compound, source, electronic permittivity
KI (low temperature), experimental, 2.68
GaN (from refractive index squared), experimental, 5.47
LiCl (low temperature), experimental, 2.79
"GaP (below interband, above phonon frequencies)", experimental, 9.1
"GaAs (derived from static permittivity and phonon energies by Lyddane-Sachs-Teller relation, 300 K)", experimental, 10.88
Si (298 K), experimental, 11.8
"CsI (Pm-3m, CsCl type)", experimental, 3
"NaCl (Fm-3m, rocksalt, long-wavelength electronic)", experimental, 2.33